Measured properties

When Na2NiFeF7 (for Fe, 77 K) is measured, the hyperfine field is 290 kOe. When IrF6 (for Ir, 4.2 K) is measured, the hyperfine field is 1850 kOe.